Experimental results

As measured, Pt3Zr is found to have a melting point of 2150 °C.
GaSb was studied experimentally, and its melting point equals 702 °C.